Values from experiment

According to lab measurements, ThO2 (effective Richardson value) has a work function of 2.6 eV.

In the laboratory, LaB6 (polycrystal, effective work function, extrapolated to zero porosity, 1773 K) shows a work function of 2.8 eV.

According to lab measurements, Na (polycrystal) has a work function of 2.7 eV.

According to lab measurements, Cs (value at 0 K) has a work function of 1.9 eV.

In the laboratory, Ni (approximate, surface before oxidation) shows a work function of 5 eV.

In the laboratory, Ir ((210) face, fcc) shows a work function of 5 eV.

According to lab measurements, Ag (film, same for films deposited at 140 K and 300 K) has a work function of 4.4 eV.

According to lab measurements, Cs (mean of several measurements) has a work function of 1.9 eV.

According to lab measurements, ZrO2 (effective work function at T, 1700 K) has a work function of 4 eV.

In the laboratory, Rb shows a work function of 2.1 eV.

In the laboratory, MoSe2 (monolayer, n-type, transferred onto graphene on SiC, 298 K) shows a work function of 4.3 eV.

According to lab measurements, W (clean surface, approximate) has a work function of 4.6 eV.